Measured properties

Pb0.93La0.07Zr0.6Ti0.4O3 (ceramic) was studied experimentally, and its static permittivity equals 2590.

As measured, Al2O3 (ceramic, at 2460 MHz, 99.5% alumina, density 3.82 g/cm3, 295 K) is found to have a static permittivity of 8.9.

GaAs was studied experimentally, and its static permittivity equals 12.

As measured, AlN (ceramic, at 1 MHz, substrate ceramic) is found to have a static permittivity of 8.8.

As measured, CaMoO4 (ceramic, microwave frequency, sintered with Y2O3-Li2O aid) is found to have a static permittivity of 9.5.

SiO2 (amorphous, film, LPCVD low-temperature oxide) was studied experimentally, and its static permittivity equals 4.3.

As measured, Na0.46K0.04Bi0.5TiO3 (rhombohedral, unpoled, at 1 kHz, along [111], 298 K) is found to have a static permittivity of 910.

S (freshly prepared, 100 Hz to about 1-10 MHz) was studied experimentally, and its static permittivity equals 4.3.